The energy gap of ZrAl3 is 0 eV, as it is metallic.

Zr3Al2 is a metal, with no energy gap.